Measured properties

HfC (298 K) was studied experimentally, and its Seebeck coefficient equals -12.5 μV/K.
Fe (500 K) was studied experimentally, and its Seebeck coefficient equals 3 μV/K.
Bi2S2.90Cl0.10 (polycrystal, 1.6e+19 carriers per cm³, n-type, textured, perpendicular to pressing direction, 298 K) was studied experimentally, and its Seebeck coefficient equals -99.632 μV/K.
VC (298 K) was studied experimentally, and its Seebeck coefficient equals -4.12 μV/K.